formula	monoclinic angle β (experimental) [°]
Zr(HAsO4)2(H2O) (powder, α)	111.5
WO2.98 (monoclinic, 298 K)	90.6
Ca2MnAl2(SiO4)(Si2O7)O(OH) (piemontite)	115.25
Na5IO6 (monoclinic)	111.54
BaFe2Al2(PO4)3(OH)3 (kulanite, triclinic cell with alpha and gamma 90 deg)	100.38
K(H3O)(UO2)(SiO4) (boltwoodite)	105.8
(NH4)2S2O8	139.93
Al2(PO4)(VO4)(H2O)8 (schoderite)	79
Al13Co4 (monoclinic τ2-Al13Co4 (Pm))	107.94
BaAl2Si2O8 (paracelsian)	90.01
Cd2.53Mg0.47(PO4)2 (β-Zn3(PO4)2 type)	120.84
NH4Ga2(GaSi3)O10(OH)2 (mica)	101.3